Researchers measured Mo (filament) and found that its density is 10200 kg/m³.
When In (polycrystal, 200 K) is measured, the density is 7370 kg/m³.
When Be2Y2SiO7 (P-421m) is measured, the density is 4280 kg/m³.
When Zr0.7856Y0.2144O1.8928 (cubic, 20 wt% Y2O3 stabilized, 298 K) is measured, the density is 5910 kg/m³.
When LiNbO3 (R3c) is measured, the density is 4640 kg/m³.
When Fe0.95O (wustite) is measured, the density is 5720 kg/m³.
Researchers measured ZnAl2O4 (Fd-3m, gahnite, 293 K) and found that its density is 4600 kg/m³.
Researchers measured Al2Se3 (wurtzite) and found that its density is 3910 kg/m³.
Researchers measured ThB4 (P4/mbm, ThB4 type) and found that its density is 8450 kg/m³.
When Sn (β, white, 298 K) is measured, the density is 7300 kg/m³.
When TbOOH (P21/m, monoclinic) is measured, the density is 6980 kg/m³.
When As (grey, rhombohedral) is measured, the density is 5700 kg/m³.
When CdV2O6 (C2/m) is measured, the density is 4280 kg/m³.
Researchers measured CdCl2 (298 K) and found that its density is 4050 kg/m³.
Researchers measured ThC and found that its density is 10700 kg/m³.
Researchers measured PbMg0.24Nb0.48Ti0.28O3 (tetragonal perovskite) and found that its density is 8000 kg/m³.